Al2O3 (R-3c, corundum) | experimental | heat of fusion 111 kJ/mol
SrCl2 | experimental | heat of fusion 16.22 kJ/mol